Measured properties

Task: give the experimental result for SrLaCrO4 (I4/mmm, K2NiF4 type).
Answer: magnetic order antiferromagnetic

Task: give the experimental result for UBi2 (+- sheet sequence, moments along c, 78 K).
Answer: magnetic order antiferromagnetic

Q: What magnetic order has been measured for BaFe18O27 (W-type hexaferrite)?
A: ferrimagnetic.

Q: What magnetic order has been measured for DyOs2Si2?
A: antiferromagnetic.